The accepted value for the band gap of Cu3YS3 is approximately 1.78 eV. The band gap in zirconium(IV) sulfide (ZrS2) amounts to approximately 1.68 eV. With a band gap of approximately 4.7 eV, yttrium oxide sulfide (Y2O2S) is a wide-gap material. The accepted value for the band gap of CdSnSBr2 is 2.72 eV. The band gap of thallium monosulfide is 0.9 eV. What is the band gap of BaHgSnS4? It is 2.77 eV.